Experimental results

According to lab measurements, BN has a unit cell of a = 3.62 Å. According to lab measurements, Fe3Se4 (I2/m setting) has a unit cell of a = 6.187 Å, b = 3.525 Å, c = 11.29 Å. According to lab measurements, Ga0.906Ge0.094N0.938 (film, wurtzite, polycrystalline, sputtered at 400 C, EDS composition) has a unit cell of a = 3.18 Å, c = 5.17 Å. In the laboratory, CsIO3 (E2_1 (perovskite type)) shows a unit cell of a = 4.67 Å. In the laboratory, Pb6Bi2S9 (heyrovskyite) shows a unit cell of c = 4.132 Å. According to lab measurements, Sr2Fe0.95V0.05MoO6 (I4/m, powder, tetragonal double perovskite, 300 K) has a unit cell of a = 5.572 Å, c = 7.897 Å. According to lab measurements, Mn3N2 (I4/mmm) has a unit cell of a = 2.974 Å, c = 12.126 Å. In the laboratory, Ce2Ni5C3 (P4/mbm, tetragonal) shows a unit cell of a = 8.307 Å, c = 3.979 Å. According to lab measurements, BaMn0.5Ti0.5O3 (P63/mmc, 6H, quenched from 60 kbar and 1100 C) has a unit cell of a = 5.7 Å, c = 14.08 Å. In the laboratory, Y2Fe17 (P63/mmc, Th2Ni17 type) shows a unit cell of a = 8.48 Å, c = 8.26 Å. According to lab measurements, Sn3Mn11 (P63/mmc, Ni3Sn type) has a unit cell of a = 5.65 Å, c = 4.53 Å. In the laboratory, U (A20 type) shows a unit cell of a = 2.85 Å, b = 5.87 Å, c = 4.95 Å. In the laboratory, Rb2WBr6 (cubic) shows a unit cell of a = 10.5 Å. According to lab measurements, MoO1.9 (fcc, nanocrystalline, particles below 100 nm) has a unit cell of a = 4.08 Å. In the laboratory, Ag2O (cuprite) shows a unit cell of a = 4.72 Å. In the laboratory, Sn6O4(OH)4 (P4/mnc, tetragonal) shows a unit cell of a = 7.93 Å, c = 9.13 Å. According to lab measurements, Cs0.32WO3 (hexagonal) has a unit cell of a = 7.4 Å, c = 7.6 Å. According to lab measurements, PbFe(AsO4)(OH) (gabrielsonite) has a unit cell of a = 7.86 Å, b = 5.98 Å, c = 8.62 Å. In the laboratory, Nb5Si3 (I4/mcm, β, W5Si3 type) shows a unit cell of a = 10.026 Å, c = 5.071 Å. According to lab measurements, Ga3O3N (Fd-3m, cubic spinel, synthesized at 5 GPa and 1700 C) has a unit cell of a = 8.281 Å. According to lab measurements, UO3 (α) has a unit cell of a = 6.84 Å, b = 43.45 Å, c = 4.16 Å. According to lab measurements, S (γ (monoclinic S8)) has a unit cell of b = 13.05 Å, c = 8.23 Å. In the laboratory, RbGaSnS4 (α, cubic) shows a unit cell of a = 13.174 Å. In the laboratory, CdMn2O4 (tetragonal spinel) shows a unit cell of a = 8.22 Å, c = 9.87 Å. According to lab measurements, PrCd11 (Pm-3m, BaHg11 type) has a unit cell of a = 9.306 Å. According to lab measurements, CaAl2(CO3)2(OH)4(H2O) (kochsándorite) has a unit cell of a = 15.564 Å, b = 5.591 Å, c = 9.112 Å. In the laboratory, SbF3 (C2cm setting) shows a unit cell of a = 4.95 Å, b = 7.46 Å, c = 7.26 Å. According to lab measurements, (NH4)2NaBi(NO2)6 (J2_1 or related) has a unit cell of a = 11.01 Å. According to lab measurements, Fe2B (I4/mcm, CuAl2 type) has a unit cell of a = 5.11 Å, c = 4.249 Å. According to lab measurements, LiGaSe2 has a unit cell of b = 8.227 Å. According to lab measurements, Mo6Ni6C (Fd-3m, eta (filled Ti2Ni type)) has a unit cell of a = 10.893 Å. According to lab measurements, NdGaO3 (orthorhombic, Pbnm setting) has a unit cell of a = 5.417 Å, b = 5.495 Å, c = 7.687 Å.